Experimental results

[measured] W (annealed, 298 K): longitudinal speed of sound = 5220 m/s
[measured] LiIO3 (point group 6, thickness extensional, piezoelectrically stiffened, along c): longitudinal speed of sound = 4130 m/s
[measured] Zn (rolled): longitudinal speed of sound = 4210 m/s
[measured] (BiS)1.2(TiS2)2 (polycrystal, textured polycrystal, in the basal plane): longitudinal speed of sound = 3660 m/s
[measured] CdS (P63mc, wurtzite, piezoelectrically stiffened, thickness-extensional mode, along c): longitudinal speed of sound = 4500 m/s
[measured] Fe3O4 (Fd-3m, magnetite, average over directions): longitudinal speed of sound = 7400 m/s
[measured] SiO2 (amorphous, fused silica): longitudinal speed of sound = 5900 m/s
[measured] Mg0.76Fe0.24O (ferropericlase, isotropic average from single-crystal constants): longitudinal speed of sound = 8500 m/s
[measured] Zr(Mo0.5Fe0.5)2 (P63/mmc, polycrystal, C14 Laves, 0.8% porosity): longitudinal speed of sound = 5340 m/s
[measured] KAl2(AlSi3O10)(OH)2 (muscovite, isotropic average, natural mineral): longitudinal speed of sound = 5810 m/s
[measured] Cu (from measured elastic properties): longitudinal speed of sound = 4700 m/s
[measured] SiO2 (quartz, X-cut, along a, 293 K): longitudinal speed of sound = 5720 m/s
[measured] O2 (polycrystal, γ, 52 K): longitudinal speed of sound = 1380 m/s
[measured] Pd (polycrystal, 293 K): longitudinal speed of sound = 4370 m/s
[measured] Ti2SC (polycrystal): longitudinal speed of sound = 8200 m/s
[measured] K0.8Na0.2NbO3 (poled along [001]C, along [001], 298 K): longitudinal speed of sound = 7700 m/s
[measured] Ru (close-packed hexagonal): longitudinal speed of sound = 6530 m/s
[measured] CdS (Z-cut, along c): longitudinal speed of sound = 4460 m/s
[measured] Zn (rolled, 293 K): longitudinal speed of sound = 4190 m/s
[measured] B2O3 (amorphous): longitudinal speed of sound = 3320 m/s
[measured] TiSe2 (P-3m1, trigonal, hexagonal reciprocal-space direction, along [110]): longitudinal speed of sound = 4800 m/s
[measured] TiO2 (P42/mnm, rutile, from elastic constants and density, along [001]): longitudinal speed of sound = 10700 m/s
[measured] SiC (ceramic, sintered): longitudinal speed of sound = 12000 m/s
[measured] Cu (mode not stated in source): longitudinal speed of sound = 4620 m/s
[measured] Ti (298 K): longitudinal speed of sound = 6070 m/s
[measured] ZrMo2 (Fd-3m, polycrystal, C15 Laves, 0.7% porosity, sample contains 5% Mo): longitudinal speed of sound = 5730 m/s
[measured] Bi2Te2.7Se0.3 (polycrystal): longitudinal speed of sound = 2670 m/s
[measured] Ni: longitudinal speed of sound = 5500 m/s
[measured] Ti (293 K): longitudinal speed of sound = 6170 m/s
[measured] LiNbO3 (R3c, along Z): longitudinal speed of sound = 7330 m/s
[measured] ZnO (thickness-extensional mode): longitudinal speed of sound = 6400 m/s
[measured] SiC (ceramic, hot-pressed armor-grade): longitudinal speed of sound = 12200 m/s